Values from experiment

Q: What quadrupole splitting has been measured for GdFe6Al6 (I4/mmm, ThMn12 type, for Gd)?
A: 0.39 mm/s.

Task: give the experimental result for Te81.7Ga13.3Sn5.0 (amorphous, mean of fitted distribution, octahedral Sn site, rapidly quenched, for Sn, 77 K).
Answer: quadrupole splitting 0.67 mm/s

Task: give the experimental result for Mg0.676Fe0.521Al1.773Ti0.018O4 (Fd-3m, spinel, Fe3+, smaller-area doublet, for Fe, 150 K).
Answer: quadrupole splitting 0.49 mm/s

Task: give the experimental result for TbMn6Sn5.46In0.54 (Sn-2d site, moments along c, for Sn, 12 K).
Answer: quadrupole splitting 1.33 mm/s

Q: What quadrupole splitting has been measured for (Y0.70Ca0.30)Sr2Cu2.78Fe0.01(PO4)0.21O6.16 (Pmmm, polycrystal, species A, fourfold planar Cu(1) site, for Fe, 298 K)?
A: 2.05 mm/s.

Q: What quadrupole splitting has been measured for Fe2SiO4 (fayalite, Fe2+ at M1 and M2, unresolved, for Fe, 298 K)?
A: 2.81 mm/s.

Q: What quadrupole splitting has been measured for XeF2 (solid, for Xe, 4.2 K)?
A: 39 mm/s.

Task: give the experimental result for K2IrF6 (polycrystal, 73 keV line of 193Ir, for Ir, 4.2 K).
Answer: quadrupole splitting 0.55 mm/s

Q: What quadrupole splitting has been measured for Y2FeNbO7 (powder, distorted pyrochlore, inner doublet, one of three Fe sites, for Fe, 298 K)?
A: 1.03 mm/s.

Task: give the experimental result for K3IrCl6 (for Ir, 4.2 K).
Answer: quadrupole splitting 0.52 mm/s

Q: What quadrupole splitting has been measured for Fe2O3 (R-3c, hematite, hematite component in archaeological furnace lump, possibly impure, for Fe, 298 K)?
A: 0.218 mm/s.

Task: give the experimental result for YSr2Cu2.78Fe0.01(PO4)0.21O7 (Pmmm, polycrystal, species B, fivefold pyramidal Cu(1) site, for Fe, 298 K).
Answer: quadrupole splitting 1.02 mm/s

Q: What quadrupole splitting has been measured for EuFe4P12 (Im-3, filled skutterudite, low temperature, for Eu)?
A: 1.2 mm/s.

Q: What quadrupole splitting has been measured for AuBr (for Au, 4.2 K)?
A: 4.23 mm/s.

Task: give the experimental result for TeCl2 (for Te, 77 K).
Answer: quadrupole splitting 6.5 mm/s

Task: give the experimental result for Gd3Fe28.0Cr1.0 (Fe site group 2 of 4, for Fe, 4.2 K).
Answer: quadrupole splitting 0.01 mm/s

Q: What quadrupole splitting has been measured for Mg1.86Fe0.14SiO4 (olivine, for Fe)?
A: 3.02 mm/s.

Q: What quadrupole splitting has been measured for BiFeO3 (rhombohedrally distorted perovskite, bulk, sextet 2 of two-sextet fit, for Fe, 298 K)?
A: 0.1 mm/s.

Q: What quadrupole splitting has been measured for FeCl3(H2O)6 (for Fe, 298 K)?
A: 0.83 mm/s.

Q: What quadrupole splitting has been measured for SnS (for Sn, 295 K)?
A: 0.8 mm/s.

Q: What quadrupole splitting has been measured for FeSO4 (for Fe, 80 K)?
A: 3.104 mm/s.

Q: What quadrupole splitting has been measured for FeOOH (lepidocrocite (γ), for Fe, 300 K)?
A: 0.55 mm/s.

Q: What quadrupole splitting has been measured for Be3Al2Si6O18 (beryl, dilute Fe3+ impurity, octahedral site, for Fe, 298 K)?
A: 0.86 mm/s.

Q: What quadrupole splitting has been measured for Fe3(PO4)2 (graftonite, Fe2+, M3 site, 26% area, natural mineral, for Fe, 298 K)?
A: 2.34 mm/s.